According to lab measurements, Co58Fe5Ni10Si16B11 (amorphous) has a spin-wave stiffness of 143 meV Å².